Measured properties

composition & method & nanoindentation hardness [kgf/mm²] \\
\hline
Ti0.85Nb0.15N (film, arc ion plated coating, after annealing 900 °C in argon, 298 K) & experiment & 1210 \\
TiN (film, coating) & experiment & 2400 \\